Values from experiment

| composition | defect level below the conduction band [meV], measured |
|---|---|
| Si (donor, 1s(A1) ground state, for Bi) | 70.98 |
| Si (donor, for P) | 45.6 |
| PbTe (two-electron ground state pinning the Fermi level, approximate, for Ga) | 70 |
| SiC (P63mc, 6H, donor, C site, hexagonal site, lightly doped, for N) | 85 |
| Si (donor, Si site, for Sb) | 39 |
| GaN (wurtzite, neutral donor binding energy, for O, 4.2 K) | 32.3 |
| SnO2 (donor, for H) | 50 |
| CuInS2 (donor, for In on Cu site) | 145 |
| ZnO (film, donor, singly ionized, for Zn interstitial) | 33 |
| SiC (4H, donor, hexagonal site, for N) | 52 |
| GaAs (for Te) | 5.8 |
| AlN (donor ionization energy, Si on cation site, for Si) | 62 |